Laboratory data

## Cu3Sn (D0_a)
Lab-measured results
unit cell: b = 4.323 Å

## FeF3 (R-3c, D0_12)
Lab-measured results
unit cell: a = 5.2 Å, c = 13.323 Å

## (Hg2)2(H2PO4)(PO4)
Lab-measured results
unit cell: a = 9.597 Å, b = 12.673 Å, c = 7.976 Å

## S4N4H4
Lab-measured results
unit cell: a = 7.988 Å, b = 12.244 Å, c = 6.743 Å

## Na(BH4)0.29Cl0.71 (Fm-3m, powder, NaCl-type)
Lab-measured results
unit cell: a = 5.769 Å

## Y1.5Ce0.5PbSi2S8 (trigonal)
Lab-measured results
unit cell: a = 8.885 Å, c = 26.169 Å

## Tl2CaFe(NO2)6 (J2_1 or related type, cubic)
Lab-measured results
unit cell: a = 10.32 Å

## Sb2MnO4 (P42/mbc, Pb3O4 type)
Lab-measured results
unit cell: a = 8.685 Å, c = 5.98 Å

## TiTe2 (P-3m1)
Lab-measured results
unit cell: c = 6.516 Å

## Pb9Sb22S42 (P63, zinkenite)
Lab-measured results
unit cell: a = 44.15 Å, c = 8.62 Å

## Nb2Mg4O9 (P-3c1, Nb2Mn4O9 type)
Lab-measured results
unit cell: a = 5.171 Å

## CoFeTiAl (F-43m, powder, Y structure, 300 K)
Lab-measured results
unit cell: a = 5.851 Å

## Nb (polycrystal, 293 K)
Lab-measured results
unit cell: a = 3.301 Å

## CaCuVO4(OH) (calciovolborthite)
Lab-measured results
unit cell: a = 7.45 Å, b = 9.26 Å, c = 5.91 Å

## Al0.55Dy3(Si0.34Al0.66)S7 (hexagonal)
Lab-measured results
unit cell: a = 9.784 Å, c = 5.846 Å

## Zr(Cr0.15Fe0.85)2 (Fd-3m, powder, C15, in oxidized Zr(Cr0.15Fe0.85)2 powder, 298 K)
Lab-measured results
unit cell: a = 7.066 Å

## BaCeO3 (perovskite, cubic perovskite cell)
Lab-measured results
unit cell: a = 4.39 Å

## SnS2 (P-3m1, CdI2 type)
Lab-measured results
unit cell: c = 5.894 Å

## KNbO3 (orthorhombic)
Lab-measured results
unit cell: c = 5.732 Å

## Mg13Zn30Sm3 (P63/mmc, polycrystal, μ3 (hexagonal))
Lab-measured results
unit cell: a = 14.6 Å, c = 8.71 Å

## Ca0.8Al2.8Si9.2O1.2N14.8 (trigonal)
Lab-measured results
unit cell: a = 7.86 Å, c = 5.71 Å

## CuFeS2 (tetragonal)
Lab-measured results
unit cell: a = 5.28 Å, c = 10.409 Å

## La0.7Nd0.3Fe11.2Si1.8 (Fm-3c, NaZn13 type)
Lab-measured results
unit cell: a = 11.443 Å

## GaSb (cubic)
Lab-measured results
unit cell: a = 6.13 Å